[measured] CeAl3(PO4)2(OH)6 (florencite): density = 3.59 g/cm³
[measured] Mn2TeO6 (P42/mnm, powder, trirutile): density = 5.72 g/cm³
[measured] NiSiF6(H2O)6: density = 2.13 g/cm³
[measured] Si: density = 2.36 g/cm³
[measured] AgGdTe2 (tetragonal, AgGdTe2 type): density = 7.02 g/cm³
[measured] Rb (cubic): density = 1.521 g/cm³
[measured] CdIn2Te4 (tetragonal): density = 5.88 g/cm³
[measured] CaSO4(H2O)2 (gypsum, from specific gravity): density = 2.32 g/cm³
[measured] TiOCl (FeOCl type, 293 K): density = 3.14 g/cm³
[measured] CaNa2P2O7(H2O)4 (Pc, canaphite, measured specific gravity): density = 2.24 g/cm³
[measured] CuInSe2 (I-42d, chalcopyrite): density = 5.65 g/cm³
[measured] Fe2SiO4 (Pnma, fayalite): density = 4.34 g/cm³
[measured] Mg (P63/mmc, hcp, 99.9% pure, 293 K): density = 1.738 g/cm³
[measured] BaAl2Si6O16(H2O)5 (P21/m, Ba analog of brewsterite, measured specific gravity, natural): density = 2.5 g/cm³
[measured] Ni3Si2: density = 6.72 g/cm³
[measured] Pd (film, electroless deposit from hydrazine bath, min. 99.4% Pd): density = 11.96 g/cm³